Experimental results

[measured] Pb (very pure, 293 K): thermal conductivity = 33 W/(m K)
[measured] BaFe12O19 (ceramic, approximate, magnet material of density 4.7-5.1 g/cm3): thermal conductivity = 5.9 W/(m K)